Measured properties

LiHoF4 (I41/a, scheelite, dipolar Ising, along c) by measurement -> magnetic order ferromagnetic